Measured properties

[lab-measured] CaSO4(H2O)2 (gypsum, 298 K): elastic constant C46 = -1.6 GPa
[lab-measured] SiO2 (coesite): elastic constant C46 = 10 GPa